Laboratory data

composition & method & electron mobility [cm²/(V s)] \\
\hline
SnO2 (film, 4.4e+20 carriers per cm³, F-doped, spray hydrolysis at 500-570 C) & experiment & 37 \\
AlAs (highest reported, 300 K) & experiment & 300 \\